Values from experiment

SiC (4H, before anneal, with Ti) was studied experimentally, and its Schottky barrier for holes equals 2.07 eV.

As measured, GaAs ((100) face, p-type, with Au) is found to have a Schottky barrier for holes of 0.5 eV.

As measured, SiC (P63mc, (0001) face, 4H, laterally homogeneous, extrapolated to n=1, with Ti) is found to have a Schottky barrier for holes of 2.08 eV.

Si ((100) face, p-type, annealed at 473 K for 30 min, Cu reacted to copper-rich silicide, with Cu, 95 to 290 K) was studied experimentally, and its Schottky barrier for holes equals 0.48 eV.

As measured, C (Fd-3m, diamond, p-type, with Au) is found to have a Schottky barrier for holes of 1.73 eV.

CuGaS2 (effective, ideality factor 1.21, with Ni) was studied experimentally, and its Schottky barrier for holes equals 0.6 eV.

GaP (with Au, 298 K) was studied experimentally, and its Schottky barrier for holes equals 0.68 eV.

As measured, Si ((100) face, p-type Si, silicide is YbSi2-x, approximate, with YbSi2) is found to have a Schottky barrier for holes of 0.88 eV.

Zn3P2 (1e+17 carriers per cm³, with Al, 300 K) was studied experimentally, and its Schottky barrier for holes equals 0.75 eV.

Si ((111) face, p-type, polycrystalline contact, with Zr) was studied experimentally, and its Schottky barrier for holes equals 0.55 eV.

As measured, Si (p-type, with Ni) is found to have a Schottky barrier for holes of 0.5 eV.

Si (p-type, amorphous alloy contact, as-sputtered, with Mo58Ni42) was studied experimentally, and its Schottky barrier for holes equals 0.42 eV.